Experimental results

Researchers measured BN (ceramic, hot-pressed, density 2.12 g/cm3, may contain B2O3 flux, along parallel to pressing direction, 298 to 973 K) and found that its linear thermal expansion coefficient is 8.06 10⁻⁶/K.